Values from experiment

## MgF2 (mean over range, 293 to 423 K)
Lab-measured results
volume thermal expansion coefficient: 32 10⁻⁶/K

## Al3.92Cr0.50Si1.58O9.79 (Pbam, mullite, about 10 wt% Cr2O3, 573 to 1273 K)
Lab-measured results
volume thermal expansion coefficient: 15 10⁻⁶/K